Experimental results

compound & method & refractive index \\
\hline
BaF2 (infrared window material) & experiment & 1.4 \\
PbFCl (P4/nmm, at 656.3 nm, matlockite, in the basal plane) & experiment & 2.1 \\
Na3AlF6 (at 589 nm, cryolite) & experiment & 1.3 \\
Gd3Ga5O12 (Ia-3d, garnet) & experiment & 2 \\
Mg3.5Al9Si1.5O20 (P21/c, at 589 nm, sapphirine, least principal value) & experiment & 1.7 \\
Co3(AsO4)2(H2O)8 (at 589 nm, erythrite, middle principal value) & experiment & 1.7 \\
CsCdBr3 (P63/mmc, at 1000 nm, hexagonal) & experiment & 1.8 \\
NaAlSiO4 (at 589 nm, nepheline) & experiment & 1.5 \\
MgHPO4(H2O)3 (at 589 nm, newberyite, greatest principal value, 298 K) & experiment & 1.5 \\
KNbO3 (orthorhombic mm2, least principal value) & experiment & 2.2 \\
H5CuF7(H2O)6 (at 589 nm, least principal value) & experiment & 1.4 \\
CuBr (at 656 nm, cubic -43m) & experiment & 2.1 \\
TiO2 (film) & experiment & 2.3 \\
ZnS (P63mc, at 589 nm, wurtzite, mineral) & experiment & 2.4 \\
LiNbO3 (average index) & experiment & 2.2 \\
KCaCl3 (at 589 nm, chlorocalcite, mean index, very low birefringence) & experiment & 1.6 \\
CaB2O4(H2O)2 (at 589 nm, uralborite, least principal value) & experiment & 1.6 \\
ErBO3 (at 589 nm, greatest principal value) & experiment & 1.8 \\
Na2B5O8(OH)(H2O)2 (Pna21, at 589 nm, nasinite, greatest principal value) & experiment & 1.5 \\
MnCO3 (at 589 nm, rhodochrosite, greatest principal value) & experiment & 1.8 \\
ZnO (at 550 nm, transparent contact layer material) & experiment & 2.1 \\
ZnCl2 (at 589 nm, hexagonal, in the basal plane, 298 K) & experiment & 1.7 \\
NaAl8V10O38(H2O)30 (at 589 nm, vanalite, greatest principal value) & experiment & 1.7 \\
KH2PO4 (at 656 nm, in the basal plane) & experiment & 1.5 \\
K2SiF6 (Fm-3m, at 589 nm, I1_1 type) & experiment & 1.3 \\
NaAlSi2O6 (polycrystal, at 589 nm, jadeite, natural jade, greatest principal value) & experiment & 1.7 \\
Mg2Al4Si5O18 (at 589 nm, α-indialite (high-temperature hexagonal, beryl type), along c) & experiment & 1.5 \\
Ca4Al2SO4(OH)12(H2O)6 (at 589 nm, along c) & experiment & 1.5 \\
Li2SO4(H2O) (at 589 nm, monoclinic, anisotropic crystal) & experiment & 1.5 \\
KClO3 (at 589 nm, monoclinic, greatest principal value, 298 K) & experiment & 1.5 \\
BN (at 589 nm, cation coordination 3, mean if anisotropic) & experiment & 2 \\
NaAl3(PO4)2(OH)4(H2O)2 (P41212, at 589 nm, wardite, along c) & experiment & 1.6 \\